Values from experiment

[measured] InS (orthorhombic): melting point = 965.15 K
[measured] K2SO4 (P-3m1, β, hexagonal): melting point = 1342 K